Laboratory data

composition	Knoop hardness (measured) [kgf/mm²]
ZnSe (polycrystal, 100 g load, CVD)	105